Laboratory data

composition, source, cohesive energy [kJ/mol]
"W (sublimation enthalpy to atoms at 298 K, 298 K)", lab-measured, 849.8
"Ir (standard enthalpy of atomisation at 298 K, 298 K)", lab-measured, 669